composition	melting point (experimental) [°C]
HfC0.99 (Fm-3m, B1)	3930
DyGa (incongruent)	1280